- Tl2CaFe(NO2)6 (J2_1 or related): unit cell (measured) a = 10.32 Å
- Fe5Sb4O12S (P42/mbc, apuanite, natural mineral with minor Zn and As): unit cell (measured) a = 8.372 Å, c = 17.974 Å
- RbB3H8O9: unit cell (measured) a = 7.9 Å, b = 13.95 Å, c = 9.28 Å
- LiZnSbO4 (spinel with superstructure): unit cell (measured) a = 8.55 Å
- DyFeO3: unit cell (measured) a = 5.302 Å, b = 5.598 Å, c = 7.623 Å
- MnO2 (I4/m, α (hollandite type)): unit cell (measured) a = 9.878 Å, c = 2.865 Å
- Ca10(PO4)6(OH)2 (P63/m, hydroxyapatite): unit cell (measured) a = 9.422 Å, c = 6.88 Å
- SmBa2SbO6 (Fm-3m): unit cell (measured) a = 8.52 Å